Measured properties

Experiments find that YFeO3 (powder, perovskite, relative to alpha-Fe at room temperature; in milled and annealed mixture, for Fe, 298 K) has an isomer shift of 0.38 mm/s.
Experiments find that NaSnF3 (against alpha-Sn, for Sn, 80 K) has an isomer shift of 1.1 mm/s.
Experiment gives KFe(Fe(CN)6) (soluble Prussian blue, low-spin Fe(II) site, relative to sodium nitroprusside, for Fe, 1.6 K) an isomer shift of 0.33 mm/s.
Experiments find that Ce5Fe2B6 (vs alpha-Fe, Fe3 on R 6c site, for Fe, 80 K) has an isomer shift of 0.63 mm/s.